Ce0.5Tb1.5PbSi2S8 (trigonal) | measured | unit cell a = 8.891 Å, c = 26.275 Å
Pb2Zr1.5Te0.5O6.5 (Fd-3m, pyrochlore) | measured | unit cell a = 10.741 Å
B2Li1.2Ni2.5 (P6222) | measured | unit cell a = 4.842 Å, c = 8.664 Å
CuK4(P3O9)2(H2O)4 | measured | unit cell a = 8.51 Å, b = 14.303 Å, c = 8.487 Å
Au51Al35Yb14 (Im-3, 1/1 approximant, Tsai-type) | measured | unit cell a = 14.5 Å
Co(NO3)2(H2O)6 | measured | unit cell a = 15.09 Å, b = 6.12 Å, c = 12.69 Å
NiSbS (ullmannite, natural mineral, Montenarba, Sardinia) | measured | unit cell a = 5.905 Å
TaFeTe4 (β, after heating to 450 °C, coexisting with α phase) | measured | unit cell b = 12.429 Å